Values from experiment

Ga14P14Pd72 (P4/mmm, powder, AsPd5Tl type) by measurement -> unit cell a = 3.87 Å, c = 6.74 Å